Q: What elastic constant C12 has been measured for CdTe (cubic)?
A: 37 GPa.

Q: What elastic constant C12 has been measured for CsI (80 K)?
A: 7.5 GPa.

Task: give the experimental result for H2O (ice, adiabatic, 257 K).
Answer: elastic constant C12 7.1 GPa

Task: give the experimental result for SiO2 (α-quartz, 298 K).
Answer: elastic constant C12 6.7 GPa

Q: What elastic constant C12 has been measured for Ho (P63/mmc, hcp, 300 K)?
A: 26 GPa.

Q: What elastic constant C12 has been measured for SnTe (Fm-3m, 298 K)?
A: 7.5 GPa.

Task: give the experimental result for MnO (manganosite, 298 K).
Answer: elastic constant C12 112 GPa

Q: What elastic constant C12 has been measured for EuTe (Fm-3m, 77.6 K)?
A: 6.7 GPa.